Reported measurements

| composition | band gap [eV], lab-measured |
|---|---|
| ZnIn2Se4 | 1.95 |
| Rb2Hg6Se7 (298 K) | 1.13 |
| CdS (film, n-type, electrodeposited layers) | 2.42 |
| CaTiO3 (n-type) | 3.4 |